Reported measurements

| composition | unit cell, experimental |
|---|---|
| Sr10(P0.80Mn0.20O4)6F2 (P63/m, apatite) | a = 9.747 Å, c = 7.307 Å |
| TiN (Fm-3m, film, rock salt, out-of-plane, biaxially textured on MgO/Hastelloy, normalized N/Ti 0.98, along c) | a = 4.258 Å |
| NbN0.8 (tetragonally distorted NaCl type, 44.5 at. % N, pseudo-cubic face-centred cell) | a = 4.386 Å, c = 4.331 Å |
| Ba(Y0.5U0.5)O3 (perovskite, (NH4)3FeF6 structure) | a = 8.69 Å |